Values from experiment

[experimental] AlSb (F-43m, zincblende, for Al-Sb): bond length = 2.6 Å